Measured properties

## Ni0.66Al0.34(NO3)0.24(CO3)0.05(OH)2(H2O)0.3 (layered double hydroxide)
Measured results
formation enthalpy: -904 kJ/mol

## Ca(NH2)2
Measured results
formation enthalpy: -384 kJ/mol

## Hg2F2 (tetragonal, 298 K)
Measured results
formation enthalpy: -485 kJ/mol

## NI3(NH3) (298 K)
Measured results
formation enthalpy: 146 kJ/mol

## Mg2SiO4 (forsterite, 298.15 K)
Measured results
formation enthalpy: -2170 kJ/mol

## Pb2SO5 (lanarkite, 298 K)
Measured results
formation enthalpy: -1180 kJ/mol

## Cr2O3 (298 K)
Measured results
formation enthalpy: -1140 kJ/mol

## ICl
Measured results
formation enthalpy: -35 kJ/mol